Experimental results

Measurements on Ag3AsS3 (proustite) yield a birefringence of 0.22.
Measurements on CuSO4(H2O)5 (at 589 nm, chalcanthite) yield a birefringence of 0.03.
Measurements on Fe2O3 (hematite) yield a birefringence of 0.287.
Measurements on FeO(OH) (at 589 nm, goethite) yield a birefringence of 0.14.